Values from experiment

## BePo (F-43m, zincblende, 298 K)
Experimental results
unit cell: a = 5.838 Å

## WP (MnP type)
Experimental results
unit cell: a = 5.734 Å, b = 3.249 Å, c = 6.222 Å